compound	melting point (experimental) [°C]
Pd3Pb2 (incongruent, peritectic)	830
Cd(NO3)2(H2O)4 (approximate)	60
Si(SCN)4 (orthorhombic)	143.8
CeC2	2250
GdCl3	628
Y2Ti2O7	1827
B2S3 (P21/c, monoclinic, congruent)	563
Ti2Cu (I4/mmm, MoSi2 type, incongruent, peritectic)	1005
Cs3Ho(SO4)3 (incongruent)	977
Li3InF6	867
MoOF4	97
Tl4SnS3 (tetragonal, incongruent)	341